What is the band gap of Ni3CuN? It has none, as it is a metal.

How wide is the band gap in CuGa3Se5? It's around 1.82 eV.